Measured properties

According to lab measurements, Ca12Al14O33 (electride form C12A7:e-, electron-doped, approximate value) has a work function of 2.4 eV.
According to lab measurements, Th (Richardson work function) has a work function of 3.38 eV.
According to lab measurements, Ta (Im-3m, (111) face, bcc) has a work function of 4 eV.